Reported measurements

[measured] YCu3Mn4O12 (powder, cubic perovskite-like): unit cell = a = 7.253 Å
[measured] Al75Pd15Ru10 (2/1 cubic approximant): unit cell = a = 20 Å
[measured] Sc2Si2O7 (thortveitite): unit cell = a = 6.542 Å, b = 8.519 Å, c = 4.669 Å
[measured] Sr0.5Zr2(PO4)3 (R-3, ceramic): unit cell = a = 8.705 Å, c = 23.339 Å